FeWO4 (ferberite, specific gravity of natural mineral) | measured | density 7.5 g/cm³
Si3N4 (amorphous, CVD-grown) | measured | density 2.8 g/cm³
Sn (solid at the melting point, 505 K) | measured | density 7.2 g/cm³
HfC (cubic) | measured | density 13 g/cm³
Fe (100 K) | measured | density 7.9 g/cm³
Mn3Nb10O28 (powder, 287 to 291 K) | measured | density 5 g/cm³
Pb3Sn4FeSb2S14 (P-1, cylindrite) | measured | density 5.4 g/cm³
Ca2.89Mg0.11SiO5 (Cm, M3, X-ray density) | measured | density 3.2 g/cm³
K2PtCl4 | measured | density 3.4 g/cm³
Ti (initial density of shock-wave samples) | measured | density 4.5 g/cm³
V2C (hexagonal close-packed) | measured | density 5.7 g/cm³
NbBe12 (bct) | measured | density 2.9 g/cm³
NH4Cl (solid, cubic, 155 K) | measured | density 1.6 g/cm³
KI | measured | density 3.1 g/cm³
PbS2O6(H2O)4 (hexagonal, calculated from X-ray cell) | measured | density 3.2 g/cm³
Ni(CN)2 (tetragonal) | measured | density 2.4 g/cm³
NiSeO4(H2O)6 (298 K) | measured | density 2.3 g/cm³
FeBr2 (298 K) | measured | density 4.6 g/cm³
CaSiO3 (cubic perovskite, 298 K) | measured | density 4.2 g/cm³
W (theoretical full density) | measured | density 19 g/cm³
LiBF4 (orthorhombic) | measured | density 2 g/cm³
In2Se | measured | density 6.2 g/cm³
Cu2BaSnS4 (trigonal, calculated from X-ray cell) | measured | density 4.6 g/cm³
CdLa2S4 (I-43d, Th3P4 type, experimental) | measured | density 5.1 g/cm³
Ca19Mg(Al10Mg2)Si18O68(OH)10 (P4/n, magnesiovesuvianite) | measured | density 3.3 g/cm³
Ta3N5 (C2/m, Ti3O5 type, calculated from lattice constants) | measured | density 10 g/cm³
Cu5V2O10 (stoiberite) | measured | density 5 g/cm³
Al2Se3 (Cc, monoclinic) | measured | density 3.9 g/cm³
WB (δ, tetragonal, theoretical density) | measured | density 16 g/cm³
Cu2O (cuprite, 298 K) | measured | density 6.1 g/cm³
La (Im-3m, γ, bcc, high-temperature phase, actual measurement temperature unclear) | measured | density 6 g/cm³
U (α, orthorhombic) | measured | density 19 g/cm³